Experimental results

## SrWO4 (I41/a, scheelite, direct gap)
Measured results
pressure slope of the gap: 3.7 meV/GPa

## AlSb (indirect gap)
Measured results
pressure slope of the gap: -15 meV/GPa

## C (Fd-3m, diamond, indirect gap, hydrostatic, up to 2.3 GPa)
Measured results
pressure slope of the gap: 5.97 meV/GPa

## MgWO4 (P2/c, wolframite, direct gap, approximate slope, up to 10 GPa, optical absorption)
Measured results
pressure slope of the gap: 13 meV/GPa

## GaAs (direct gap, 300 K)
Measured results
pressure slope of the gap: 126 meV/GPa

## Cd0.95Mn0.05S (direct gap, linear coefficient of quadratic fit)
Measured results
pressure slope of the gap: 37 meV/GPa